| composition | monoclinic angle β [°], measured |
|---|---|
| NaZn3H2(AsO4)3 (o'danielite, alluaudite type) | 112.87 |